- VOCl (78 to 300 K): volume thermal expansion coefficient (lab-measured) 37 10⁻⁶/K
- Mg2SiO4 (wadsleyite (β), 300 K): volume thermal expansion coefficient (lab-measured) 21 10⁻⁶/K
- LiCl (Fm-3m, NaCl type, 298 K): volume thermal expansion coefficient (lab-measured) 132 10⁻⁶/K
- K (298 K): volume thermal expansion coefficient (lab-measured) 246 10⁻⁶/K
- Al2O3 (R-3c, sapphire, 298 K): volume thermal expansion coefficient (lab-measured) 16 10⁻⁶/K
- Mg1.8Fe0.2SiO4 (olivine, 300 K): volume thermal expansion coefficient (lab-measured) 27 10⁻⁶/K
- ZrW2O8 (cubic, from lattice parameter, 100 K): volume thermal expansion coefficient (lab-measured) -30 10⁻⁶/K
- Na0.78K0.22AlSiO4 (nepheline, 673 K): volume thermal expansion coefficient (lab-measured) 53 10⁻⁶/K